Experimental results

Experiment gives (CeO2)0.9(Sm2O3)0.1 (for O, 773 to 973 K) an activation energy of ionic conduction of 75 kJ/mol.